Reported measurements

[experimental] TiB2 (approximate): melting point = 3200 °C
[experimental] C2N2: melting point = -27.8 °C
[experimental] MgSiO3 (incongruent): melting point = 1557 °C
[experimental] LiYF4 (I41/a, scheelite, Nd-doped): melting point = 825 °C
[experimental] CaFe2O4 (incongruent, in air): melting point = 1216 °C
[experimental] Mo5Ge3 (incongruent): melting point = 1730 °C
[experimental] Ti3B4 (incongruent, peritectic): melting point = 2200 °C
[experimental] Li2TiO3: melting point = 1535 °C
[experimental] RhP3 (Im-3, skutterudite): melting point = 1197 °C
[experimental] InBi (tetragonal): melting point = 107 °C
[experimental] Al6Si2O13 (incongruent): melting point = 1810 °C
[experimental] H2O (P63/mmc, hexagonal ice, air-saturated water): melting point = 0 °C
[experimental] As2O3: melting point = 312 °C
[experimental] RuO4 (approximate): melting point = 25 °C
[experimental] Mn4Al11 (incongruent, high-temperature form): melting point = 1002 °C
[experimental] Al2O3 (R-3c, sapphire, doped with 0.1 wt% Ti): melting point = 2050 °C
[experimental] CaSiO3 (pseudowollastonite): melting point = 1548 °C
[experimental] Br2O (solid, decomposition listed from -40 C): melting point = -17.5 °C
[experimental] Na2SO4 (orthorhombic): melting point = 888 °C
[experimental] CdS (under 1000 kPa argon): melting point = 1475 °C
[experimental] CsTaOCl4: melting point = 700 °C
[experimental] Ca(NO3)2(H2O)4 (incongruent): melting point = 43 °C
[experimental] Hg2(ReO4)2: melting point = 561 °C
[experimental] TiS (approximate): melting point = 2049 °C
[experimental] TbS: melting point = 1970 °C
[experimental] LiAlO2 (γ, congruent, approximate): melting point = 1700 °C
[experimental] ZrI4 (under pressure, sublimes at 1 atm): melting point = 499 °C
[experimental] NaHg2 (P6/mmm, aluminium boride type): melting point = 353 °C
[experimental] Cd (P63/mmc, hcp): melting point = 321 °C
[experimental] Pt0.899Ir0.101 (liquidus): melting point = 1800 °C
[experimental] GeSb4Te4 (trigonal, incongruent, approximate): melting point = 540 °C
[experimental] YAlO3: melting point = 1950 °C